Measured properties

Q: What superconducting temperature has been measured for SrTiO3 (Pm-3m, perovskite, Nb-doped)?
A: 0.7 K.

Q: What superconducting temperature has been measured for DyBa2Cu3O7 (ceramic)?
A: 92 K.

Task: give the experimental result for Mo6Se4S4.
Answer: superconducting temperature 1.8 K

Task: give the experimental result for NbRuSi (oI36 (FeTiSi type)).
Answer: superconducting temperature 2.6 K

Q: What superconducting temperature has been measured for Os?
A: 0.7 K.

Task: give the experimental result for Nb3Ge (Pm-3n, film, A15, highest-Tc film of the series).
Answer: superconducting temperature 23 K

Task: give the experimental result for Mo3Si (approximate).
Answer: superconducting temperature 1.7 K

Task: give the experimental result for NaC2.
Answer: superconducting temperature 5 K

Task: give the experimental result for Tl2Ca2Ba2Cu3O10 (2223, nominal composition, sample with fewest intergrowths, highest of varying samples).
Answer: superconducting temperature 127 K

Q: What superconducting temperature has been measured for Bi2Sr2Ca2Cu3O10 (Bi-2223, pseudo-tetragonal, approximate value)?
A: 110 K.

Q: What superconducting temperature has been measured for Tl2Ba2CuO6 (optimal Tc, nominal oxygen content)?
A: 92 K.

Task: give the experimental result for SN (polymeric (SN)x, approximate value).
Answer: superconducting temperature 0.3 K

Q: What superconducting temperature has been measured for SmO0.8F0.2FeAs (1111)?
A: 56 K.

Q: What superconducting temperature has been measured for V3Ga (Pm-3n, A15, stoichiometric)?
A: 16 K.

Q: What superconducting temperature has been measured for Mo3C2 (complex hexagonal, transition midpoint, quenched, sensitive to quench severity)?
A: 9 K.

Q: What superconducting temperature has been measured for Cu0.5C0.5Ba2Ca2Cu3O9 (polycrystal)?
A: 67 K.

Q: What superconducting temperature has been measured for CaPd2Bi2 (CaBe2Ge2 type)?
A: 2.6 K.

Q: What superconducting temperature has been measured for Tl2Ba2CuO6 (ceramic, Tl-2201, sintered powder annealed in Ar, quenched from 813 K)?
A: 65 K.

Task: give the experimental result for RhHf2.
Answer: superconducting temperature 2 K

Task: give the experimental result for Zr3Sn (Pm-3n, A15).
Answer: superconducting temperature 0.9 K

Q: What superconducting temperature has been measured for Hg (β, tetragonal, high-pressure form retained after pressure release)?
A: 3.9 K.

Task: give the experimental result for YBa2Cu3O7 (twin-roller quenched then air annealed).
Answer: superconducting temperature 93 K

Q: What superconducting temperature has been measured for LaRhSi (P213, LaIrSi (ZrOS) type)?
A: 4.3 K.

Task: give the experimental result for Ti3Sb (Pm-3n, A15, highest reported, composition may deviate from 3:1).
Answer: superconducting temperature 5.8 K

Task: give the experimental result for V1.95Nb0.05Zr (C15 at room temperature, structurally transformed on cooling).
Answer: superconducting temperature 8.3 K

Q: What superconducting temperature has been measured for Pb0.352Tl0.648?
A: 3.8 K.

Task: give the experimental result for YBa2(Cu0.95Zn0.05)3O7 (orthorhombic).
Answer: superconducting temperature 36 K

Q: What superconducting temperature has been measured for CHf0.5Nb0.5?
A: 4.8 K.

Q: What superconducting temperature has been measured for Na2CsC60 (cubic)?
A: 12 K.

Task: give the experimental result for Nb (film, rf sputtered, 2000 nm thick, resistivity ratio 4.11).
Answer: superconducting temperature 9.1 K